In the laboratory, RbCl (181 K) shows an elastic constant C12 of 5.8 GPa.
According to lab measurements, Ru (hexagonal, 298 K) has an elastic constant C12 of 188 GPa.
In the laboratory, Li2B4O7 shows an elastic constant C12 of 3.6 GPa.
According to lab measurements, CaF2 (194.5 K) has an elastic constant C12 of 46 GPa.
In the laboratory, InAs shows an elastic constant C12 of 46 GPa.
According to lab measurements, Ti (hexagonal, adiabatic, 298 K) has an elastic constant C12 of 92 GPa.
According to lab measurements, Na (300 K) has an elastic constant C12 of 6.2 GPa.
According to lab measurements, Al2O3 (R-3c, corundum, 600 K) has an elastic constant C12 of 163 GPa.
According to lab measurements, NaBr (cubic, 298 K) has an elastic constant C12 of 11 GPa.
According to lab measurements, TiO2 (P42/mnm, rutile, 473 K) has an elastic constant C12 of 168 GPa.
In the laboratory, RbAl(SeO4)2(H2O)12 (alum) shows an elastic constant C12 of 10 GPa.
In the laboratory, Al2O3 (R-3c, corundum, 1200 K) shows an elastic constant C12 of 161 GPa.
According to lab measurements, KCl (Fm-3m, NaCl type, 298 K) has an elastic constant C12 of 7.1 GPa.
In the laboratory, AlSb (F-43m, zinc blende, 300 K) shows an elastic constant C12 of 43 GPa.
According to lab measurements, CaF2 (298 K) has an elastic constant C12 of 47 GPa.
In the laboratory, AgBr (293 K) shows an elastic constant C12 of 33 GPa.